As measured, PuCl3 (298 K) is found to have a formation enthalpy of -959.6 kJ/mol. As measured, NiBr2 (298 K) is found to have a formation enthalpy of -227 kJ/mol. CsBO2 (298 K) was studied experimentally, and its formation enthalpy equals -972 kJ/mol. PbS (cubic, 298 K) was studied experimentally, and its formation enthalpy equals -98.3 kJ/mol.